Q: What hyperfine field has been measured for CoAl0.1Fe1.9O4 (Fd-3m, spinel, tetrahedral A site, for Fe, 298 K)?
A: 487 kOe.

Task: give the experimental result for Cr0.4Co0.1Zn0.5Fe2O4 (Fd-3m, spinel, tetrahedral A site, for Fe, 298 K).
Answer: hyperfine field 510.48 kOe

Task: give the experimental result for Fe (dilute Hg impurity from implanted Tl, main site, 65-80% of atoms, for Hg).
Answer: hyperfine field 670 kOe

Task: give the experimental result for Fe3O4 (for Fe).
Answer: hyperfine field 473 kOe